Reported measurements

As measured, NaCl (Fm-3m, rock salt, Hill average of measured single-crystal elastic constants, 298 K) is found to have a shear modulus of 15.78 GPa.
As measured, Cu0.706Zn0.294 (polycrystal, 70-30 brass by weight) is found to have a shear modulus of 41.38 GPa.
As measured, InSb (F-43m, zincblende, on (111) plane, derived from elastic constants, along in (111) plane) is found to have a shear modulus of 20.23 GPa.
As measured, Si (sqrt(C44(C11-C12)/2) from single-crystal constants, 300 K) is found to have a shear modulus of 63.7 GPa.
Si (polycrystal, isotropic aggregate, averaged from measured single-crystal elastic constants, 300 K) was studied experimentally, and its shear modulus equals 66.6 GPa.
Al (polycrystal, cast, pure) was studied experimentally, and its shear modulus equals 25.5 GPa.
Cu (polycrystal, oxygen-free copper, 99.9%) was studied experimentally, and its shear modulus equals 44.1 GPa.
As measured, W (polycrystal, 293 K) is found to have a shear modulus of 160.7 GPa.
As measured, Al (polycrystal, cubic) is found to have a shear modulus of 26.3 GPa.
Nb2AlC (P63/mmc) was studied experimentally, and its shear modulus equals 117 GPa.
As measured, Si (Fd-3m, diamond, along [111]) is found to have a shear modulus of 57.5 GPa.
As measured, Ta (polycrystal, technically pure, vacuum-arc melted, 1470 K) is found to have a shear modulus of 62.7 GPa.
Pb (300 K) was studied experimentally, and its shear modulus equals 8 GPa.
Sn (polycrystal, rolled) was studied experimentally, and its shear modulus equals 21 GPa.
Pb (polycrystal, rolled, average value) was studied experimentally, and its shear modulus equals 4.8 GPa.
As measured, CaAl2Si2O8 (anorthite, isotropic average, 298 K) is found to have a shear modulus of 39.9 GPa.